Reported measurements

As measured, PbZr0.4Ti0.6O3 (ceramic) is found to have a ferroelectric Curie temperature of 410 °C. As measured, PbTiO3 is found to have a ferroelectric Curie temperature of 500 °C.